The band gap is 0 eV for CeCo2Si2 and 0 eV for CeGa2.